Mg(NH4)2(SO4)2(H2O)6 (first principal value, monoclinic crystal) by measurement -> static permittivity 8.54
Si (amorphous, film, hydrogenated a-Si:H, undoped, approximate) by measurement -> static permittivity 11